Researchers measured URu2Si2 and found that its superconducting temperature is 1.13 K.